In the laboratory, I (enthalpy of atomization at 298 K, from standard state, 298 K) shows a cohesive energy of 1.1 eV per atom. In the laboratory, Ti (heat of vaporisation to atoms) shows a cohesive energy of 4.9 eV per atom. In the laboratory, Zn shows a cohesive energy of 1.4 eV per atom. In the laboratory, B (heat of sublimation at 298 K, 298 K) shows a cohesive energy of 5.7 eV per atom. In the laboratory, Sr (heat of vaporization at room temperature, 298 K) shows a cohesive energy of 1.7 eV per atom. In the laboratory, UO2 (cubic, atomization enthalpy at 298 K, 298 K) shows a cohesive energy of 7.3 eV per atom. In the laboratory, AlP (F-43m, zincblende) shows a cohesive energy of 4.2 eV per atom. According to lab measurements, Pd (Fm-3m, fcc) has a cohesive energy of 3.9 eV per atom. In the laboratory, Ge (diamond) shows a cohesive energy of 3.8 eV per atom. According to lab measurements, Ni (Fm-3m, fcc) has a cohesive energy of 4.4 eV per atom. In the laboratory, U (orthorhombic) shows a cohesive energy of 5.4 eV per atom. According to lab measurements, Re (standard sublimation enthalpy) has a cohesive energy of 8.1 eV per atom. In the laboratory, Al (heat of condensation) shows a cohesive energy of 3.3 eV per atom. According to lab measurements, Be (sublimation energy) has a cohesive energy of 3.4 eV per atom. In the laboratory, Ta (bcc, heat of sublimation) shows a cohesive energy of 8 eV per atom. In the laboratory, Ta (heat of vaporization at room temperature, 298 K) shows a cohesive energy of 8 eV per atom. According to lab measurements, Au (heat of atomization) has a cohesive energy of 3.8 eV per atom. According to lab measurements, Cl2 (solid, at melting point, not 0 K) has a cohesive energy of 1.4 eV per atom. In the laboratory, Hg (solid) shows a cohesive energy of 0.7 eV per atom. In the laboratory, CdTe (F-43m, zincblende) shows a cohesive energy of 2.1 eV per atom. According to lab measurements, MoO2 has a cohesive energy of 6 eV per atom. In the laboratory, Ca (heat of sublimation at 298 K, 298 K) shows a cohesive energy of 1.9 eV per atom. In the laboratory, Y2O3 (cubic, 0 K) shows a cohesive energy of 7.3 eV per atom. According to lab measurements, Ni (fcc) has a cohesive energy of 4.4 eV per atom. According to lab measurements, I (atomisation enthalpy from standard state) has a cohesive energy of 1.1 eV per atom. According to lab measurements, La2O3 has a cohesive energy of 7 eV per atom. According to lab measurements, Nb (bcc) has a cohesive energy of 7.5 eV per atom. In the laboratory, K (standard enthalpy of sublimation) shows a cohesive energy of 0.92 eV per atom. In the laboratory, Hg (solid, sublimation energy at 0 K, 0 K) shows a cohesive energy of 0.67 eV per atom. In the laboratory, BeO (hexagonal, atomization enthalpy at 298 K, 298 K) shows a cohesive energy of 6.1 eV per atom. According to lab measurements, W (0 K) has a cohesive energy of 8.7 eV per atom. According to lab measurements, Ta (Im-3m, bcc) has a cohesive energy of 8.1 eV per atom.